Reported measurements

## BeSO4 (α, tetragonal, 298 K)
Measured results
formation enthalpy: -1194.5 kJ/mol

## YbCl3 (298 K)
Measured results
formation enthalpy: -937.2 kJ/mol

## RbUO3 (298.15 K)
Measured results
formation enthalpy: -1520.9 kJ/mol

## NbN (298 K)
Measured results
formation enthalpy: -237.7 kJ/mol

## SrCl2 (298 K)
Measured results
formation enthalpy: -828.9 kJ/mol

## FeCl3 (298 K)
Measured results
formation enthalpy: -400 kJ/mol

## Mg3Si2O5(OH)4 (298 K)
Measured results
formation enthalpy: -4361.7 kJ/mol

## B2O3 (amorphous, vitreous, 298 K)
Measured results
formation enthalpy: -1252.2 kJ/mol

## PbBr2 (298 K)
Measured results
formation enthalpy: -278.9 kJ/mol

## GaI3 (298 K)
Measured results
formation enthalpy: -238.1 kJ/mol

## Cu2S (chalcocite, 298.15 K)
Measured results
formation enthalpy: -83.9 kJ/mol

## Ti3O5 (298 K)
Measured results
formation enthalpy: -2457.2 kJ/mol

## NiSi
Measured results
formation enthalpy: -91.1 kJ/mol

## NbO
Measured results
formation enthalpy: -406.95 kJ/mol

## FeOOH (goethite, 298 K)
Measured results
formation enthalpy: -558.1 kJ/mol

## MgWO4 (298 K)
Measured results
formation enthalpy: -1517 kJ/mol

## MnSiO3 (rhodonite, 298 K)
Measured results
formation enthalpy: -1318 kJ/mol

## FeS
Measured results
formation enthalpy: -100 kJ/mol

## Tb7O12 (298 K)
Measured results
formation enthalpy: -6540 kJ/mol

## Bi2O3 (298 K)
Measured results
formation enthalpy: -577 kJ/mol

## Fe2O3 (R-3c, hematite, 298.15 K)
Measured results
formation enthalpy: -826.2 kJ/mol

## TiO2 (298.15 K)
Measured results
formation enthalpy: -939.7 kJ/mol

## BaCl2 (Pnma, C23, 298 K)
Measured results
formation enthalpy: -859.8 kJ/mol

## Fe4N (298 K)
Measured results
formation enthalpy: -10.67 kJ/mol